Values from experiment

According to lab measurements, Ag2F (hexagonal) has a superconducting temperature of 0.066 K.
In the laboratory, Bi1.55Pb0.45Sr2Ca2Cu3O10 (ceramic, 2223, zero resistance, nominal composition, minor 2212 and 2201 phases) shows a superconducting temperature of 90 K.